When Ag (torsion modulus, rod axis along given direction, along [111]) is measured, the shear modulus is 19.32 GPa.
When Mg1.89Si0.97O4H0.33 (Fd-3m, ringwoodite, hydrous, Voigt-Reuss-Hill average from single-crystal constants) is measured, the shear modulus is 107 GPa.
Researchers measured Cu (polycrystal, wire softened by heating and water quenching, 298 K) and found that its shear modulus is 46.39 GPa.
When P (plastic crystal phase) is measured, the shear modulus is 1.8 GPa.
Researchers measured V and found that its shear modulus is 48 GPa.
When Ti (293 K) is measured, the shear modulus is 42 GPa.
Researchers measured Al2O3 (corundum, Voigt-Reuss-Hill average, 298 K) and found that its shear modulus is 162 GPa.
When CaWO4 (tetragonal, Hill average of measured adiabatic single-crystal elastic constants, 293 K) is measured, the shear modulus is 37.23 GPa.
When H2O (ice) is measured, the shear modulus is 3.7 GPa.
Researchers measured Fe0.92O (wustite, isotropic average, 298 K) and found that its shear modulus is 46.1 GPa.
Researchers measured C (Fd-3m, diamond) and found that its shear modulus is 500 GPa.
When Cu is measured, the shear modulus is 47.5 GPa.
When Al (polycrystal, 99.3% purity) is measured, the shear modulus is 28 GPa.
Researchers measured La (α, 298 K) and found that its shear modulus is 14.3 GPa.
Researchers measured Ca0.75Fe4Sb12 (Im-3, polycrystal, filled skutterudite, 99% dense, hand milled and hot pressed, 298 K) and found that its shear modulus is 49 GPa.
Researchers measured KPb2Cl5 (P21/c, monoclinic, G44 component) and found that its shear modulus is 11 GPa.
Researchers measured SiO2 (quartz, AT-cut plate, thickness-shear modulus, approximate) and found that its shear modulus is 29 GPa.
Researchers measured B2O3 (amorphous) and found that its shear modulus is 6.9 GPa.
Researchers measured Be (polycrystal, structural-grade, hot pressed) and found that its shear modulus is 138 GPa.
Researchers measured Sb and found that its shear modulus is 29.3 GPa.
Researchers measured Pb (polycrystal) and found that its shear modulus is 4.8263 GPa.
Researchers measured GaP (F-43m, zincblende, equals (C11-C12)/2) and found that its shear modulus is 39.2 GPa.
When CaCO3 (R-3c, calcite, Hill average of single-crystal stiffnesses, 298 K) is measured, the shear modulus is 32.28 GPa.
When Co (α (hexagonal)) is measured, the shear modulus is 82 GPa.